Reported measurements

composition, source, superconducting temperature [K]
"Mo4Re2Te8 (Chevrel phase, rhombohedral)", measured, 3.5
"ZrOs2 (P63/mmc, C-14)", measured, 3
"La3Pd5Si (Imma, approximate)", measured, 1.4
Nb0.198Ta0.189Ti0.208Zr0.187Hf0.218 (bcc), measured, 7.1
"Er0.7La0.3Ba2Cu3O7 (ceramic, orthorhombic, oxygen content not determined, O7 nominal)", measured, 86
"PbMo6S8 (Chevrel, approximate)", measured, 14
YBa2Cu4O8 (slight Al contamination from Al2O3 crucible), measured, 72
Cd2Re2O7 (alpha-pyrochlore), measured, 1
"Bi2Pb0.3Sr2Ca2Cu2.8Co0.2O10.2434 (ceramic, Bi-2223, nominal composition, sample also contains Bi-2212)", measured, 113
"HoMo6S8 (Chevrel phase, zero field, reentrant, normal again below 0.6 K)", measured, 1.3
"ErRh4B4 (reentrant, normal again below 0.9 K)", measured, 8.7
"TmBa2Cu3O7.02 (Pmmm, orthorhombic)", measured, 90
"Nb0.2Ti0.8 (arc-melted, water-quenched)", measured, 6.5
"NbN (film, ultrathin 3.5 nm film on MgO-buffered Si, approximate)", measured, 9
"Zr0.8Nb0.2 (β solid solution, quenched and cold-worked, before annealing)", measured, 8.2
"Nb (film, 15 nm thick film on sapphire)", measured, 8.2